Measured properties

Hf0.875Re0.125 (Im-3m, A2) | measured | superconducting temperature 1.7 K
V3Si (Pm-3n, film, A15, as-grown, undamaged) | measured | superconducting temperature 17 K
WO2.9 (polycrystal, filamentary, non-percolating; diamagnetic onset only, no resistive transition seen) | measured | superconducting temperature 80 K
Nb3Ga (Pm-3n, A15, highest value, near ideal stoichiometry) | measured | superconducting temperature 20 K
LaMo6Se8 (Chevrel phase) | measured | superconducting temperature 11 K
Sn (isotopically enriched, mean atomic mass 123.01) | measured | superconducting temperature 3.7 K
Cr0.0175U0.9825 | measured | superconducting temperature 0.75 K
Ta3Sb (Pm-3n, A-15, approximate composition) | measured | superconducting temperature 0.7 K
PdTe2.1 (P-3m1, C6) | measured | superconducting temperature 1.9 K
LiTi2O4 (Fd-3m, spinel) | measured | superconducting temperature 13 K
Pd0.05Ru0.05Zr0.9 (approximate) | measured | superconducting temperature 9 K
Mo6PrSe8 (hR15 (Mo6PbS8)) | measured | superconducting temperature 9.2 K